Experiments find that B0.1Si0.9V3 has a superconducting temperature of 15.8 K. Experiment gives LaSi2 a superconducting temperature of 2.5 K. Experiments find that Ir2Sc (Fd-3m, C15) has a superconducting temperature of 2.07 K. Experiments find that TlBa1.8La0.2CuO5 has a superconducting temperature of 45 K. Experiment gives BaPb0.75Bi0.25O3 (approximate) a superconducting temperature of 13 K. Experiment gives YbBa2Cu3O7 (orthorhombic YBa2Cu3O7 type, zero resistance, oxygen content 7-y) a superconducting temperature of 85.6 K. Experiment gives PbGa0.4W0.4Mo6S8 (R-3, Chevrel phase) a superconducting temperature of 14.9 K. Experiments find that Na0.2WO3 (tetragonal I, maximum, x near 0.2) has a superconducting temperature of 3 K. Experiment gives V3Si (Pm-3n, A15, highest reported, composition may deviate from 3:1) a superconducting temperature of 17.1 K. Experiments find that IrLaSi2 (CeNiSi2 type) has a superconducting temperature of 2.03 K. Experiment gives (Mo0.6Ru0.4)82B18 (amorphous) a superconducting temperature of 6.05 K. Experiments find that Tl2Ba2CuO6 (Tl2201, tetragonal, onset) has a superconducting temperature of 90 K. Experiment gives In (zero magnetic field, EPT-76 scale) a superconducting temperature of 3.4145 K. Experiments find that Pb2Pd has a superconducting temperature of 2.95 K. Experiments find that (V0.931Ni0.069)3Ga (Pm-3n, Cr3Si type) has a superconducting temperature of 11.9 K. Experiments find that SmFeAsO0.9F0.1 (P4/nmm, polycrystal, LaOFeAs structure, zero resistivity; nominal composition, actual F content lower) has a superconducting temperature of 52.6 K. Experiment gives Ag0.13Zn0.87 a superconducting temperature of 0.1 K. Experiments find that Tl0.6LaSrCu1.4O5 (P4/mmm, ceramic, TlBa2CuO5 type, zero resistance, nominal composition, minor second phase) has a superconducting temperature of 26 K. Experiment gives H0.04Ta0.96 (cubic bcc) a superconducting temperature of 3.62 K. Experiments find that HgBa2Ca2Cu3O8 (Hg1223, maximum, optimally oxygen-doped, nominal oxygen content) has a superconducting temperature of 134 K. Experiment gives CMo a superconducting temperature of 6.5 K. Experiments find that TaS2 (2H, onset, unintercalated) has a superconducting temperature of 0.8 K. Experiment gives (Mo0.2Ru0.8)80P20 (amorphous, metallic glass) a superconducting temperature of 3.43 K. Experiments find that Bi2Sr2CaCu2O8 has a superconducting temperature of 95 K. Experiment gives Nb3Sn (highest measured value) a superconducting temperature of 18.25 K. Experiment gives YBa2Cu3O7 (nominal O7-δ) a superconducting temperature of 91.6 K. Experiment gives TlBa2CaCu2O6.5 (Tl1212, mid-resistance) a superconducting temperature of 78 K. Experiments find that HgBa2Ca2Cu3O8 (Hg-1223, tetragonal, oxygen-doped, O8+delta) has a superconducting temperature of 135 K. Experiment gives RhV3 a superconducting temperature of 0.38 K. Experiment gives V2.7Cr0.3Si a superconducting temperature of 11.3 K. Experiment gives Co4La3Sn13 (cP40 (Pr3Rh2Sn13)) a superconducting temperature of 2.8 K. Experiments find that (Tl0.5Pb0.5)Sr2CaCu2O7 (1212) has a superconducting temperature of 85 K.